Task: give the experimental result for GdFe2 (Fd-3m, MgCu2 type).
Answer: Curie temperature 796 K

Q: What Curie temperature has been measured for PbFe0.5Nb0.5O3 (perovskite, ferro-, ferri- or weakly ferromagnetic)?
A: 9 K.

Q: What Curie temperature has been measured for Cu2MnAl (Heusler)?
A: 600 K.

Q: What Curie temperature has been measured for V0.8Cr2.2S4 (C2/m, monoclinic)?
A: 7 K.

Q: What Curie temperature has been measured for Ga0.93Mn0.07As (film, approximate, low-temperature MBE grown)?
A: 170 K.

Q: What Curie temperature has been measured for Dy (ferromagnetic to antiferromagnetic transition, not to paramagnetic)?
A: 85 K.

Task: give the experimental result for Tm2Co7B3.
Answer: Curie temperature 325 K

Q: What Curie temperature has been measured for Dy?
A: 89.5 K.

Q: What Curie temperature has been measured for Pr2Ni7?
A: 85 K.

Q: What Curie temperature has been measured for Y3Fe5O12 (Ia-3d, ceramic, garnet, approximate, constant across Y-Dy series)?
A: 553 K.

Task: give the experimental result for Ho (P63/mmc, hcp, approximate; helical antiferromagnetic to conical ferromagnetic transition).
Answer: Curie temperature 20 K

Task: give the experimental result for Gd0.2Y0.8Fe2.
Answer: Curie temperature 600 K

Q: What Curie temperature has been measured for USi?
A: 120 K.

Q: What Curie temperature has been measured for Ni2MnGa?
A: 370 K.

Task: give the experimental result for BaZn2Fe16O27 (ceramic, W-type hexagonal ferrite).
Answer: Curie temperature 648 K

Q: What Curie temperature has been measured for ThCu3Mn4O12 (Im-3, CaCu3Mn4O12 type, approximate)?
A: 450 K.

Q: What Curie temperature has been measured for Fe2P (hexagonal)?
A: 210 K.

Q: What Curie temperature has been measured for LuCo3?
A: 362 K.

Q: What Curie temperature has been measured for La0.85Ba0.15MnO3 (perovskite, at 0.05 T)?
A: 237 K.

Q: What Curie temperature has been measured for Fe0.9434Co0.0566?
A: 1105 K.

Task: give the experimental result for Fe83B17 (amorphous, annealed).
Answer: Curie temperature 600 K

Q: What Curie temperature has been measured for Gd0.60Er0.40NiAl?
A: 29 K.

Q: What Curie temperature has been measured for Nd3Co13B2?
A: 720 K.

Q: What Curie temperature has been measured for Fe3B (tetragonal)?
A: 786 K.

Q: What Curie temperature has been measured for MnV2O4 (Fd-3m)?
A: 52 K.

Task: give the experimental result for Ce4Pt9Al13 (Pmmn, polycrystal, ferromagnetic or ferrimagnetic transition).
Answer: Curie temperature 0.88 K

Task: give the experimental result for FeCr2O4 (ferrimagnetic, tetragonal below 135 K).
Answer: Curie temperature 69 K

Task: give the experimental result for HoFe4B4 (R1+eFe4B4 tetragonal (eta phase), approximate formula, slight rare-earth excess).
Answer: Curie temperature 6.5 K

Q: What Curie temperature has been measured for Er (antiferromagnetic above this temperature)?
A: 19 K.

Q: What Curie temperature has been measured for La0.1Bi0.9MnO3 (bulk, approximate)?
A: 95 K.

Q: What Curie temperature has been measured for Fe2P0.9B0.1?
A: 391 K.

Task: give the experimental result for Sr3Fe2WO9 (I4/m, powder, tetragonal double perovskite).
Answer: Curie temperature 373 K